| Crystal | Band gap (eV) |
|---|---|
| CdSnSBr₂ | 2.72 |
| cesium antimony bromide | 2.36 |